When GaN (P63mc, wurtzite) is measured, the electron affinity is 3.4 eV.
When InSb is measured, the electron affinity is 4.57 eV.